Values from experiment

| formula | static permittivity, experimental |
|---|---|
| Si3N4 (amorphous, film) | 7.8 |